compound & method & band gap [eV] \\
\hline
AlN (film, sputtered, XPS) & experiment & 6.4 \\